Laboratory data

LiAl0.25Mn1.75O4 (spinel, chemical diffusion, partly delithiated electrode at 4.05 V, for Li) | lab-measured | diffusion coefficient 8e-12 cm²/s
AgCl (interdiffusion, about 5 mol% concentration difference, for Cu, 511 K) | lab-measured | diffusion coefficient 2.4e-07 cm²/s
Li12Si7 (chemical diffusion coefficient (not self-diffusion), maximum within phase's composition range, for Li, 688 K) | lab-measured | diffusion coefficient 8.1e-05 cm²/s
Ag (24.9 at% Zn, for Zn, 1023 K) | lab-measured | diffusion coefficient 1.3e-08 cm²/s
KAlSi3O8 (orthoclase, natural Or94 grains in alkali salt fluid, cylindrical model, for K, 1073 K) | lab-measured | diffusion coefficient 2.4e-13 cm²/s
Au (lattice diffusion, for Ag, 523 K) | lab-measured | diffusion coefficient 1.1e-18 cm²/s
SiO2 (amorphous, film, thermally grown oxide, for B, 1173 K) | lab-measured | diffusion coefficient 2.2e-19 cm²/s
Fe2.5Mn0.5O4 (spinel, self-diffusion, in air, for Fe, 1593 K) | lab-measured | diffusion coefficient 4.9e-08 cm²/s
Si (for Sb, 1373 K) | lab-measured | diffusion coefficient 2e-14 cm²/s
Fe (Im-3m, α, for C, 973 K) | lab-measured | diffusion coefficient 6.1e-07 cm²/s
Cu0.72Zn0.28 (for Zn, 1053 K) | lab-measured | diffusion coefficient 9.3e-10 cm²/s
Ni (for H, 358 K) | lab-measured | diffusion coefficient 1.2e-08 cm²/s
Ti0.965V0.035 (β, partial coefficient in chemical diffusion, for Ti, 1523 K) | lab-measured | diffusion coefficient 1.31e-09 cm²/s
YBa2Cu3O7 (chemical diffusion coefficient, oxygen-deficient YBa2Cu3O7-x, for O, 1073 K) | lab-measured | diffusion coefficient 5e-08 cm²/s
SiO2 (amorphous, vitreous silica, for Li, 1273 K) | lab-measured | diffusion coefficient 1e-06 cm²/s
Ag0.87Pd0.13 (partial (intrinsic) coefficient in chemical gradient, for Ag, 1048 K) | lab-measured | diffusion coefficient 3.99e-11 cm²/s